By experiment, one obtains for Mg2(B6O7(OH)6)2(H2O)9 (P21/c, admontite, calculated from X-ray cell) a density of 1.875 g/cm³.
Measurements on Pr (α) yield a density of 6.73 g/cm³.
Measurements on Zr (grade 702, commercial purity, 298 K) yield a density of 6.51 g/cm³.
By experiment, one obtains for BaS (Fm-3m, halite type) a density of 4.38 g/cm³.
By experiment, one obtains for (Ag0.79Co0.11)Co(H2O)2BP2O8(H2O)0.67 (hexagonal, X-ray density from cell) a density of 3.274 g/cm³.
Measurements on AlTlGeS4 (orthorhombic, experimental) yield a density of 4.24 g/cm³.
Measurements on Pr4As3 (I-43d, anti-Th3P4 type) yield a density of 7.196 g/cm³.
By experiment, one obtains for CdS (α) a density of 4.82 g/cm³.
Measurements on Sr10(PO4)6F2 (hexagonal, calculated from X-ray cell) yield a density of 4.132 g/cm³.
Measurements on La(NO3)3(H2O)6 (P-1, triclinic) yield a density of 2.358 g/cm³.
By experiment, one obtains for Ac a density of 10.09 g/cm³.
By experiment, one obtains for Rb3AgGe4Se10(H2O)2 (tetragonal, X-ray density) a density of 4.009 g/cm³.
By experiment, one obtains for Na6Mg(B6O7(OH)6)4(H2O)10 (P21/c, rivadavite, calculated from X-ray cell) a density of 1.91 g/cm³.
By experiment, one obtains for USiO4 (I41/amd, coffinite) a density of 7.16 g/cm³.
By experiment, one obtains for Co(NH3)5(NCS)(NCS)2 (cubic) a density of 1.63 g/cm³.
Measurements on Tl3AsSe3 yield a density of 7.7 g/cm³.
By experiment, one obtains for (NH4)16Zn16(B8P24O96) (cubic, calculated from X-ray cell) a density of 2.688 g/cm³.
Measurements on PbFe2(VO4)2(OH)2 (P-1, mounanaite, measured specific gravity) yield a density of 4.85 g/cm³.
By experiment, one obtains for Pt0.899Ir0.101 (composition converted from percent taken as weight) a density of 21.53 g/cm³.
By experiment, one obtains for PbTiO3 (macedonite, tetragonal, natural mineral) a density of 7.82 g/cm³.
By experiment, one obtains for Er (hexagonal, 173 K) a density of 9.0894 g/cm³.
By experiment, one obtains for Sc2O3 (bcc) a density of 3.89 g/cm³.
Measurements on Ca3Al2(SiO4)3 (Ia-3d, grossular garnet, 600 K) yield a density of 3.571 g/cm³.
Measurements on BiF3 yield a density of 8.32 g/cm³.
Measurements on KCl0.145Br0.855 (approximate, 290 K) yield a density of 2.649 g/cm³.
By experiment, one obtains for CaWO4 (I41/a, scheelite) a density of 6.11 g/cm³.
Measurements on Fe (Fm-3m, γ (ccp), 1183 K) yield a density of 7.65 g/cm³.
Measurements on Ir (293 K) yield a density of 22.4 g/cm³.
Measurements on Ca3(AsO4)2(H2O)10 (rauenthalite) yield a density of 2.36 g/cm³.
Measurements on Fe2O3 (288 to 293 K) yield a density of 5.25 g/cm³.
By experiment, one obtains for Ag3AsS3 (proustite) a density of 5.49 g/cm³.
By experiment, one obtains for FeAs2 (loellingite) a density of 7.4 g/cm³.